Measurements on BaAl2Si2O8 (at 589 nm, celsian, mean over optical directions) yield a refractive index of 1.6.

Measurements on As10Ge30S60 (amorphous, film, at 632.8 nm, after light exposure, film under 100 nm thick) yield a refractive index of 2.2.